Values from experiment

| compound | refractive index, measured |
|---|---|
| SrSO4 (at 589 nm, celestine, greatest principal value, 293 K) | 1.6304 |
| Al(UO2)2(VO4)2(OH)(H2O)11 (C2/c, at 589 nm, vanuralite, least principal value) | 1.65 |
| ZnS (at 2000 nm, Irtran-2) | 2.26 |
| BaTiO3 (at 546 nm) | 2.365 |
| Ce2(MoO4)3 (at 589 nm, tetragonal, along c) | 2.007 |
| Al2SiO4F2 (at 589 nm, topaz, natural crystal, greatest principal value) | 1.625 |
| CsYb(SO4)2(H2O)4 (P21/c, at 435 nm, least principal value) | 1.542 |
| Pb5(AsO4)3Cl (at 589 nm, mimetesite, along c) | 2.12 |
| TiO2 (P42/mnm, film, at 500 nm, rutile, polycrystalline film) | 2.85 |
| KCl (Fm-3m, at 394.415 nm, sylvite, in air) | 1.5122 |
| Ca2P2O7(H2O)5 (at 589 nm, monoclinic, middle principal value) | 1.545 |
| KPO3 (amorphous, at 546.1 nm) | 1.474 |
| Tl2Fe(SeO4)2(H2O)6 (at 589 nm, Tutton's salt, least principal value) | 1.6352 |
| SiO2 (amorphous, at 148170 nm) | 1.9589 |
| ScF3 (at 589 nm) | 1.401 |
| Al2SiO4F2 (at 589 nm, topaz, least principal value) | 1.6293 |
| TiO2 (film, at 650 nm, substrate at 350 C) | 2.45 |
| CaF2 (at 2000 nm) | 1.4 |
| NH4UO2PO4(H2O)3 (at 589 nm, uramphite, middle principal value) | 1.585 |
| KNbO3 (at 532.1 nm, point group mm2, least principal value) | 2.2029 |
| KAl2(PO4)2OH(H2O)2 (at 589 nm, orthorhombic, greatest principal value) | 1.547 |
| Be3Al2Si6O18 (at 589 nm, beryl, hydrothermal, coloured by dopants, in the basal plane) | 1.581 |
| InP (zero-frequency limit, electronic part only, 298 K) | 3.09 |
| MnAl2(SO4)4(H2O)22 (at 589 nm, apjohnite, greatest principal value) | 1.482 |
| NiSO4(H2O)6 (at 589 nm, tetragonal, in the basal plane) | 1.5107 |
| TiO2 (film, at 550 nm, anatase, N-doped, polycrystalline, CVD) | 2.1 |
| CsGa(SO4)2(H2O)12 (at 589 nm) | 1.465 |
| BeAl2O4 (at 589 nm, chrysoberyl (alexandrite), least principal value) | 1.75 |
| Si (film, at 10000 nm, polycrystalline, P-implanted 5.1e15 cm-2, annealed, 298 K) | 2.67 |
| AlN (P63mc, at 413.3 nm, wurtzite, 300 K) | 2.15 |
| Al2SiO5 (Pnma, at 589 nm, sillimanite, greatest principal value) | 1.68 |
| (UO3)2(V2O5)3(H2O)15 (at 589 nm, least principal value) | 1.817 |